Experimental results

Task: give the experimental result for Sb4O6 (Fd-3m, senarmontite, 298 K).
Answer: formation enthalpy -1440 kJ/mol

Q: What formation enthalpy has been measured for WO2.96 (298.15 K)?
A: -833 kJ/mol.